- Eu2O3 (square of refractive index): electronic permittivity (lab-measured) 4.45
- KCl (Fm-3m, sylvite, above 10^12 Hz): electronic permittivity (lab-measured) 2.2
- CdSnAs2 (I-42d, chalcopyrite, in the basal plane): electronic permittivity (lab-measured) 13.69
- CdTe: electronic permittivity (lab-measured) 7.18
- CuBr (F-43m, zincblende): electronic permittivity (lab-measured) 4.5
- AgCl: electronic permittivity (lab-measured) 4.04
- InAs (table mostly at 300 K): electronic permittivity (lab-measured) 12.3
- C60 (fullerene solid, zero-energy limit from electron energy loss): electronic permittivity (lab-measured) 3.6
- GaAs (used at 9-11 um): electronic permittivity (lab-measured) 10.9
- SiC (approximate): electronic permittivity (lab-measured) 6.7
- AgBr (at 5 K or lower, 5 K): electronic permittivity (lab-measured) 4.68
- CaWO4 (I41/a, scheelite, in the basal plane): electronic permittivity (lab-measured) 3.65
- Ge: electronic permittivity (lab-measured) 15.8
- ZrSiO4: electronic permittivity (lab-measured) 3.8
- Bi2Sr2CaCu2O8 (background value at the 1 eV charge-carrier plasmon energy, in the basal plane): electronic permittivity (lab-measured) 4.8
- Cr2O3 (R-3c, corundum, in the basal plane, 298 K): electronic permittivity (lab-measured) 5.73
- SnO2 (along c): electronic permittivity (lab-measured) 4.175
- Ga0.32In0.68As (polycrystal, 300 K): electronic permittivity (lab-measured) 11.3
- MnO: electronic permittivity (lab-measured) 4.95
- NaI: electronic permittivity (lab-measured) 2.96
- GaSb (F-43m, zincblende, 300 K): electronic permittivity (lab-measured) 13.5
- HgS (α, along c): electronic permittivity (lab-measured) 7.9
- FeSi2 (298 K): electronic permittivity (lab-measured) 27.6
- CuInSe2 (high frequency): electronic permittivity (lab-measured) 8.1
- GaP (F-43m, zinc-blende): electronic permittivity (lab-measured) 9.1
- Ga2O3 (square of refractive index): electronic permittivity (lab-measured) 3.7
- ZnO (298 K): electronic permittivity (lab-measured) 4
- Al0.15Ga0.85N (film, along c): electronic permittivity (lab-measured) 4.95
- CdSe: electronic permittivity (lab-measured) 6
- Ca5(PO4)3F (apatite, in the basal plane): electronic permittivity (lab-measured) 2.66
- MoSe2 (2H, in the basal plane): electronic permittivity (lab-measured) 17.1
- NaI (Fm-3m, rocksalt, long-wavelength electronic): electronic permittivity (lab-measured) 2.98